Cs3Sb2Br9 is characterized by a band gap of 2.36 eV. E_g(CsCdSmSe3) = 2.47 eV.